Task: give the experimental result for AgGaSe2 (I-42d, powder, chalcopyrite, 751 K).
Answer: volume thermal expansion coefficient 25.82 10⁻⁶/K

Q: What volume thermal expansion coefficient has been measured for K (bcc, solid near melting point)?
A: 250 10⁻⁶/K.

Q: What volume thermal expansion coefficient has been measured for Ag (273 to 869 K)?
A: 64.7 10⁻⁶/K.

Task: give the experimental result for SiO2 (C2/c, coesite, 298 K).
Answer: volume thermal expansion coefficient 8 10⁻⁶/K

Q: What volume thermal expansion coefficient has been measured for Hf (solid at melting point, 2506 K)?
A: 28.7 10⁻⁶/K.

Q: What volume thermal expansion coefficient has been measured for Cu (273 K)?
A: 48.5 10⁻⁶/K.

Q: What volume thermal expansion coefficient has been measured for H2O (ice)?
A: 158.5 10⁻⁶/K.

Q: What volume thermal expansion coefficient has been measured for Pb0.97Cd0.03TiO3 (tetragonal, average bulk (volume) coefficient, 298 to 743 K)?
A: -21.6 10⁻⁶/K.

Task: give the experimental result for SrZrO3 (orthorhombic perovskite, 1000 K).
Answer: volume thermal expansion coefficient 33 10⁻⁶/K

Q: What volume thermal expansion coefficient has been measured for HfMo2O8 (trigonal, 473 to 973 K)?
A: 23.5 10⁻⁶/K.

Q: What volume thermal expansion coefficient has been measured for Th (100 K)?
A: 26.1 10⁻⁶/K.

Task: give the experimental result for GaAs.
Answer: volume thermal expansion coefficient 17.1 10⁻⁶/K

Q: What volume thermal expansion coefficient has been measured for Pb (200 K)?
A: 81 10⁻⁶/K.

Q: What volume thermal expansion coefficient has been measured for C (Fd-3m, diamond, from equation of state, 298 K)?
A: 2.672 10⁻⁶/K.

Task: give the experimental result for W.
Answer: volume thermal expansion coefficient 12.96 10⁻⁶/K

Q: What volume thermal expansion coefficient has been measured for RbI (89 to 194 K)?
A: 112 10⁻⁶/K.